EuNi2P2 (for Eu) was studied experimentally, and its effective paramagnetic moment equals 7.43 μB.
PuPt3 (Pm-3m, AuCu3 type, for Pu) was studied experimentally, and its effective paramagnetic moment equals 1.3 μB.
GdOs2Si2 (for Gd) was studied experimentally, and its effective paramagnetic moment equals 8.04 μB.
La0.90Th0.10 (polycrystal, fcc, dilute Ce impurities in this host, host susceptibility subtracted, Curie-Weiss fit, for Ce) was studied experimentally, and its effective paramagnetic moment equals 2.42 μB.